composition, source, electron mobility [cm²/(V s)]
"InSb (F-43m, zincblende, high purity, 300 K)", experimental, 100000
ZnO, experimental, 210
InAs (low-field), experimental, 33000
"GaAs (4e+15 carriers per cm³, n-type, Czochralski-grown, approximate, 298 K)", experimental, 7000
"GaP (F-43m, 3.6e+17 carriers per cm³, zincblende, n-type, S-doped, before deformation)", experimental, 128
"InP (2e+15 carriers per cm³, n-type, Fe-doped, partly compensated, LEC-grown, Hall, 77 K)", experimental, 20000
"ZnTe (measured on illuminated samples, 298 K)", experimental, 340
"Ag2S (4e+19 carriers per cm³, β, cubic, n-type)", experimental, 160
Ge (77 K), experimental, 35000
"InN (P63mc, wurtzite, 300 K)", experimental, 2700
"Bi2S3 (Pnma, polycrystal, 3.8e+19 carriers per cm³, orthorhombic, n-type, doped with 0.5 wt% SnCl4, Hall, 298 K)", experimental, 31
"SiC (4H, 300 K)", experimental, 950